Laboratory data

- NaCa3(UO2)(CO3)3(SO4)F(H2O)10 (at 589 nm, schröckingerite, greatest principal value): refractive index (experimental) 1.538
- K2PdCl4 (at 589 nm, along c): refractive index (experimental) 1.523
- Pr2O2SO4 (at 589 nm, least principal value): refractive index (experimental) 1.826
- ZnS (film, at 1500 nm, indicative, varies with preparation): refractive index (experimental) 2.234
- Tl3AsSe3 (along c): refractive index (experimental) 3.19
- Au (film, at 632.8 nm): refractive index (experimental) 0.122
- PbCO3 (at 589 nm, cerussite, mean over polarisations): refractive index (experimental) 1.98
- ZnTe (at 570 nm, cubic, -43m): refractive index (experimental) 3.1
- RbBr (at 589 nm, 298 K): refractive index (experimental) 1.553
- Li2SO4(H2O) (at 365 nm, greatest principal value, 298 K): refractive index (experimental) 1.5029
- BeAl2O4 (alexandrite, 0.04-0.12 at.% Cr-doped, along a, 298 K): refractive index (experimental) 1.7367
- CsBr (film, at 250 nm): refractive index (experimental) 1.8
- PbCrO4 (at 589 nm, crocoite, single value listed): refractive index (experimental) 2.4
- KBrO3 (R3m, at 589 nm, trigonal, along c): refractive index (experimental) 1.599
- CaMgSiO4 (at 589 nm, monticellite, greatest principal value): refractive index (experimental) 1.66
- Mg2(PO4)(OH)(H2O)3 (at 589 nm, kovdorskite, single value given for monoclinic crystal): refractive index (experimental) 1.542
- KTa0.65Nb0.35O3 (tetragonal perovskite, in the basal plane): refractive index (experimental) 2.32
- PbMoO4 (at 633 nm, in the basal plane): refractive index (experimental) 2.387
- MgSiO3 (at 589 nm, enstatite, greatest principal value): refractive index (experimental) 1.652
- CaCO3 (R-3c, at 547 nm, calcite, in the basal plane, 173 K): refractive index (experimental) 1.6619
- ZrSiO4 (at 589 nm, zircon, mean of principal indices): refractive index (experimental) 1.952
- VOSO4(H2O)5 (at 589 nm, middle principal value): refractive index (experimental) 1.555
- Al2O3 (corundum, average over directions): refractive index (experimental) 1.76
- KCl (at 4000 nm): refractive index (experimental) 1.4722
- Na1.5Mg2Al5.5Si30.5O72(H2O)18 (at 589 nm, ferrierite, middle principal value): refractive index (experimental) 1.479
- Cs2SiF6 (at 589 nm): refractive index (experimental) 1.3847
- Ca2MgSi2O7 (at 589 nm, akermanite, in the basal plane): refractive index (experimental) 1.632
- MgF2 (at 1550 nm, in the basal plane): refractive index (experimental) 1.371
- LiB3O5 (at 632.8 nm, n1, least principal value): refractive index (experimental) 1.5742
- Hg(CN)2 (at 589 nm, greatest principal value): refractive index (experimental) 1.645
- SrTiO3 (Pm-3m, cubic perovskite): refractive index (experimental) 2.38
- MgHPO4(H2O)3 (at 589 nm, newberyite, middle principal value, 298 K): refractive index (experimental) 1.519